Laboratory data

As measured, BaFe12O19 (298 K) is found to have a saturation magnetisation of 0.46 T.
As measured, CoCrFeNi (50 K) is found to have a saturation magnetisation of 0.2 T.
As measured, CoFe (wairauite) is found to have a saturation magnetisation of 2.433 T.
CrBr3 (low temperature, T to 0 K) was studied experimentally, and its saturation magnetisation equals 0.339 T.